Reported measurements

As measured, Mg (hcp) is found to have a bulk modulus of 36.9 GPa.